Values from experiment

When Li2MgTi0.6(Mg0.3333Ta0.6667)0.4O4 (ceramic, at microwave frequency) is measured, the static permittivity is 16.
When ZnTe (zincblende, unclamped) is measured, the static permittivity is 10.
Researchers measured Ca2TbNbO6 (ceramic, microwave frequency) and found that its static permittivity is 27.
Researchers measured Al2O3 (sapphire, room or low temperature, not distinguished, along c) and found that its static permittivity is 12.
When TiO2 (at 1 MHz, along c, 298 K) is measured, the static permittivity is 170.
When S (along principal axis 2 (middle of three)) is measured, the static permittivity is 3.8.
Researchers measured Ce2Ti2O7 (film, pseudo-pyrochlore (monoclinic), at 1 MHz, vacuum-annealed film between Pt electrodes) and found that its static permittivity is 49.
When Pb0.92Ba0.08Nb2O6 (ceramic, poled, eps33 at constant stress, co-doped with Fe, W, La and Nb, 298 K) is measured, the static permittivity is 290.